Values from experiment

Al2O3 (ceramic, 96% purity) | lab-measured | Young's modulus 370 GPa
Nb (298 K) | lab-measured | Young's modulus 107 GPa
Si (normal to (100) wafer, along [100], 296 K) | lab-measured | Young's modulus 130 GPa
SiC (β) | lab-measured | Young's modulus 420 GPa
CrN (film, sputtered coating) | lab-measured | Young's modulus 244 GPa
Li0.33La0.57TiO3 | lab-measured | Young's modulus 200 GPa
SiO2 (amorphous, film, TEOS-deposited, before annealing, approximate) | lab-measured | Young's modulus 59 GPa
Be (polycrystal, grade I-70A, contains minor BeO) | lab-measured | Young's modulus 289 GPa
Ag (fcc, 293 K) | lab-measured | Young's modulus 74 GPa
Ni (polycrystal, drawn rod) | lab-measured | Young's modulus 201.43 GPa
Sm (α, 298 K) | lab-measured | Young's modulus 49.7 GPa
Fe3Al (D03, 298 K) | lab-measured | Young's modulus 141 GPa
Al2O3 (ceramic, 1523 K) | lab-measured | Young's modulus 221 GPa
AlCrMoSiTiN5 (film, nominal equimolar metals) | lab-measured | Young's modulus 325 GPa
Ni51.8Ti48.2 (film, austenite) | lab-measured | Young's modulus 95 GPa
ZrSiO4 (ceramic, zircon, sintered, 5-15% porosity) | lab-measured | Young's modulus 207 GPa
Mg70Ca10Al20 (amorphous, melt-spun metallic glass) | lab-measured | Young's modulus 35 GPa
Mg (hcp) | lab-measured | Young's modulus 43.1 GPa
Te (hexagonal) | lab-measured | Young's modulus 41.2 GPa
CsCdBr3 (P63/mmc, hexagonal, in the basal plane) | lab-measured | Young's modulus 22.2 GPa
TiC | lab-measured | Young's modulus 446 GPa
Al2O3 (continuous reinforcement fiber) | lab-measured | Young's modulus 385 GPa
BeO (polycrystal, polycrystal average from single-crystal data, 293 K) | lab-measured | Young's modulus 397 GPa
Al2O3 (ceramic, 99.5% pure, porosity below 1%) | lab-measured | Young's modulus 357 GPa
Ni (Fm-3m, fcc, unmagnetized) | lab-measured | Young's modulus 205.94 GPa
Hf (hcp, 294 K) | lab-measured | Young's modulus 138 GPa
Ni (along [111]) | lab-measured | Young's modulus 304 GPa
Be (polycrystal, 298 K) | lab-measured | Young's modulus 303.4 GPa
Cu (298 K) | lab-measured | Young's modulus 113 GPa
SiC (ceramic, mirror-grade, density 3.05 g/cm3) | lab-measured | Young's modulus 390 GPa
Co (P63/mmc, hcp) | lab-measured | Young's modulus 206.8 GPa
Au (bonding wire) | lab-measured | Young's modulus 73 GPa